Values from experiment

formula, source, linear thermal expansion coefficient [10⁻⁶/K]
"Ti (polycrystal, 99.9% iodide titanium, 298 to 573 K)", experimental, 8.2
"Au (Fm-3m, fcc (A1), 273 to 373 K)", experimental, 14.2
"RbI (Fm-3m, NaCl type)", experimental, 42
"SiC (film, 773 K)", experimental, 4.4
"(ZrO2)0.98(Y2O3)0.02 (P42/nmc, polycrystal, tetragonal, 298 to 873 K)", experimental, 10.3
Th0.6Eu0.4O1.8 (293 to 1473 K), experimental, 8.68
"Ta2Be17 (polycrystal, 300 to 589 K)", experimental, 11.2
Th (293 to 373 K), experimental, 11.3